{"formula": "Ag0.70Zn0.30 (for Zn)", "source": "experimental", "activation energy of diffusion [eV]": 1.53}
{"formula": "Pd (α, for D, 218 to 333 K)", "source": "experimental", "activation energy of diffusion [eV]": 0.206}
{"formula": "ZnO (for Zn)", "source": "experimental", "activation energy of diffusion [eV]": 3.3}
{"formula": "Si (positive-vacancy component, scales with p/ni, for In)", "source": "experimental", "activation energy of diffusion [eV]": 4.28}
{"formula": "KCl (for Cl, 803 to 1023 K)", "source": "experimental", "activation energy of diffusion [eV]": 2}
{"formula": "Ca0.67Na0.33Al1.67Si2.33O8 (plagioclase, in air, for La, along perpendicular to [010])", "source": "experimental", "activation energy of diffusion [eV]": 4.809}
{"formula": "Fe3O4 (magnetite, average composition Fe2.993O4, for Fe)", "source": "experimental", "activation energy of diffusion [eV]": 2.4}
{"formula": "Si (open tube, high vacuum, for Al)", "source": "experimental", "activation energy of diffusion [eV]": 3.2}
{"formula": "Ti (α (hcp), for Ti)", "source": "experimental", "activation energy of diffusion [eV]": 3.14}
{"formula": "Si (intrinsic Si, neutral-vacancy component, for Ga)", "source": "experimental", "activation energy of diffusion [eV]": 3.39}
{"formula": "LiNaSO4 (bcc, for Li)", "source": "experimental", "activation energy of diffusion [eV]": 0.63}
{"formula": "Sn (I41/amd, white tin (tetragonal), for Sn, along c)", "source": "experimental", "activation energy of diffusion [eV]": 1.055}
{"formula": "V (for Ta, 1373 to 2073 K)", "source": "experimental", "activation energy of diffusion [eV]": 3.12}
{"formula": "Li2SO4 (polycrystal, for Li, 913 to 1063 K)", "source": "experimental", "activation energy of diffusion [eV]": 0.34}
{"formula": "PbTe (1e+17 carriers per cm³, p-type, for Sn)", "source": "experimental", "activation energy of diffusion [eV]": 1.56}
{"formula": "Fe (Im-3m, α, for C)", "source": "experimental", "activation energy of diffusion [eV]": 0.87475}
{"formula": "SiO2 (amorphous, film, for Au, 1273 to 1573 K)", "source": "experimental", "activation energy of diffusion [eV]": 2.14}
{"formula": "Si (for Ga, along [111], 1378 to 1633 K)", "source": "experimental", "activation energy of diffusion [eV]": 3.51}
{"formula": "Si (neutral defect term only, for Sb)", "source": "experimental", "activation energy of diffusion [eV]": 3.65}
{"formula": "C (Fd-3m, diamond, effective, trap-limited, deuterium from RF plasma, 5e19 cm-3 boron, homoepitaxial, for H)", "source": "experimental", "activation energy of diffusion [eV]": 0.35}
{"formula": "AlAs (for Al)", "source": "experimental", "activation energy of diffusion [eV]": 3.6}
{"formula": "Si0.5Ge0.5 (for Sb)", "source": "experimental", "activation energy of diffusion [eV]": 3.63}
{"formula": "Ta (Im-3m, bcc, for O)", "source": "experimental", "activation energy of diffusion [eV]": 1.1231}
{"formula": "Pd (α, for H, 300 to 709 K)", "source": "experimental", "activation energy of diffusion [eV]": 0.249}